Values from experiment

Q: What unit cell has been measured for ErSi2 (P6/mmm, AlB2 type)?
A: a = 3.8 Å, c = 4.09 Å.

Q: What unit cell has been measured for EuFeO3 (orthorhombic perovskite)?
A: a = 5.37 Å, b = 5.61 Å, c = 7.69 Å.

Task: give the experimental result for LaH0.91Te (powder, tetragonal, preliminary cell).
Answer: unit cell a = 4.5 Å, c = 9.15 Å

Task: give the experimental result for MgGd2Mn2Ge3O12 (Ia-3d, powder, garnet).
Answer: unit cell a = 12.39 Å

Task: give the experimental result for NdCsP4O12 (I-43d, cubic).
Answer: unit cell a = 15.22 Å

Q: What unit cell has been measured for CoAl2O4 (Fd-3m, spinel)?
A: a = 8.11 Å.

Q: What unit cell has been measured for CuP3Si4 (F-43m)?
A: a = 5.29 Å.

Task: give the experimental result for SiC (carborundum, hexagonal and rhombohedral polytypes (B5, B6, B7), same for all these polytypes).
Answer: unit cell a = 3.07 Å

Task: give the experimental result for Rh0.67Re0.33 (P63/mmc, hcp, prepared in H2 at 700 C).
Answer: unit cell a = 2.72 Å, c = 4.35 Å

Task: give the experimental result for Sb2Te2GaCl4 (triclinic).
Answer: unit cell a = 9.44 Å, b = 13.42 Å, c = 17.92 Å

Q: What unit cell has been measured for Sr0.7La0.3Fe11.7Co0.3O19 (P63/mmc, M-type hexaferrite)?
A: a = 5.89 Å, c = 23 Å.

Q: What unit cell has been measured for Ti0.55Rh0.45 (P4/mmm, CuAu type)?
A: a = 4.27 Å, c = 3.33 Å.

Q: What unit cell has been measured for CrSi2 (C40)?
A: a = 4.43 Å, c = 6.36 Å.

Q: What unit cell has been measured for AgI (Im-3m, powder, alpha, bcc, 453 K)?
A: a = 5.06 Å.

Task: give the experimental result for C23FeBr3 (stage 2 graphite intercalation compound, c-axis identity period (layer repeat)).
Answer: unit cell c = 12.9 Å

Task: give the experimental result for U (γ, bcc, 1078 K).
Answer: unit cell a = 3.52 Å